Na4Fe2(OH)2(SO4)4(H2O)3 (at 589 nm, greatest principal value) by measurement -> refractive index 1.634
K2SeO4 (at 589 nm, orthorhombic, middle principal value, 298 K) by measurement -> refractive index 1.539
Na3CeSi6O15(H2O)6 (at 589 nm, sazhinite, greatest principal value) by measurement -> refractive index 1.544
ZnS (at 940 nm) by measurement -> refractive index 2.297
HIO3 (at 633 nm, α, along b) by measurement -> refractive index 1.96
ZnS (polycrystal, at 1000 nm) by measurement -> refractive index 2.2907
BN (P63/mmc, hexagonal, white light, fine-grained crystallites, along c) by measurement -> refractive index 1.66
Si3N4 (amorphous, film, at 190.7 nm, 298 K) by measurement -> refractive index 2.682
MgO (at 5000 nm) by measurement -> refractive index 1.64
CaF2 (at 500 nm) by measurement -> refractive index 1.44
LiNH4SO4 (lithium line, middle principal value, 298 K) by measurement -> refractive index 1.437
Be3Al2Si6O18 (at 589 nm, beryl (emerald), greatest principal value) by measurement -> refractive index 1.583
H2O (at 589 nm, ice, single value for anisotropic crystal) by measurement -> refractive index 1.31
Ag3AsS3 (at 1129 nm, proustite, along c) by measurement -> refractive index 2.5756
KTa0.52Nb0.48O3 (at 514 nm, perovskite, in the basal plane, 298 K) by measurement -> refractive index 2.31
Ba2NaNb5O15 (at 514.5 nm, orthorhombic, along c, 298 K) by measurement -> refractive index 2.2583